Laboratory data

LiNbO3 (in the basal plane) was studied experimentally, and its static permittivity equals 84.1.
TiO2 (ceramic, titania ceramic, 100 Hz to 100 MHz, 298 K) was studied experimentally, and its static permittivity equals 100.
As measured, SiO2 (amorphous, microwave frequency) is found to have a static permittivity of 3.8.
As measured, Al2O3 (sapphire, approximate, one of two anisotropic values) is found to have a static permittivity of 9.4.